Reported measurements

| compound | superconducting temperature [K], experimental |
|---|---|
| Al2CMo3 (beta-Mn type (A13)) | 10 |
| Cu2Ba2Ca3Cu4O12 | 113 |
| Rb3C60 (fcc, diamagnetic onset) | 30.2 |
| BaNi2P2 (122 type, approximate) | 4 |
| La0.9Ce0.1Ru4P12 (Im-3, filled skutterudite, onset; broad transition, complete only below 2 K) | 5 |
| ThRu2 (Laves) | 3.5 |
| Ti0.05Zr0.45Nb0.50 (quenched) | 10.2 |
| CaLaBa(Cu0.95Fe0.05)3O7 (P4/mmm, polycrystal, tetragonal, fresh sample) | 40 |